CdI2 (CdI2 type) by measurement -> formation enthalpy -203 kJ/mol
ThOI2(H2O)3.5 (298 K) by measurement -> formation enthalpy -2038.9 kJ/mol